Values from experiment

CsF (Fm-3m, NaCl structure, elastic, 298 K) | measured | Debye temperature 158 K
Al (fcc, 298 K) | measured | Debye temperature 390 K